Measured properties

NaCaB5O6(OH)6(H2O)5 (P-1, at 589 nm, ulexite, greatest principal value) | experimental | refractive index 1.52
FeOOH (Pnma, at 671 nm, α, goethite, greatest principal value) | experimental | refractive index 2.35
Sn2P2S6 (at 632.8 nm, least principal value, 298 K) | experimental | refractive index 2.9309
CaZnF4 (at 589 nm, middle principal value) | experimental | refractive index 1.465
Sb (at 589 nm, bulk metal) | experimental | refractive index 3.04
GaP (F-43m, at 1318 nm, zincblende) | experimental | refractive index 3.0727
Ba3(AlO3)2 (at 589 nm) | experimental | refractive index 1.735
RbF (Fm-3m, at 486 nm, rock-salt) | experimental | refractive index 1.399
Fe5(PO4)4(OH)2(H2O)2 (at 589 nm, giniite, middle principal value) | experimental | refractive index 1.803
Rb2UF6 (middle principal value) | experimental | refractive index 1.477
Ni(ClO4)2(H2O)6 (at 589 nm, hexagonal, along c) | experimental | refractive index 1.498
CaSiO3 (at 589 nm, wollastonite, greatest principal value) | experimental | refractive index 1.636
NH4Cl (at 431 nm, α) | experimental | refractive index 1.6613
RbH2AsO4 (at 589 nm, tetragonal, along c) | experimental | refractive index 1.5232
NiSi (film, at 213.8 nm, polycrystalline film) | experimental | refractive index 1.167
Nb (at 1500 nm, crystalline bulk) | experimental | refractive index 1.56
CaHPO4 (P-1, at 589 nm, monetite, greatest principal value) | experimental | refractive index 1.631
NaAlSi3O8 (P-1, at 589 nm, low albite, natural, Ramona, greatest principal value) | experimental | refractive index 1.5388
Na2Mg2(Si2O5)3 (at 589 nm, least principal value) | experimental | refractive index 1.54
TiO2 (I41/amd, anatase) | experimental | refractive index 2.45
CaMnSiO4 (at 589 nm, glaucochroite, least principal value) | experimental | refractive index 1.685
CuFe(SO4)2(OH)(H2O)4 (P21/m, at 589 nm, guildite, greatest principal value) | experimental | refractive index 1.684
Y3Al5O12 (garnet) | experimental | refractive index 1.829
PbCl2 (Pnma, at 589 nm, C23, middle principal value) | experimental | refractive index 2.2172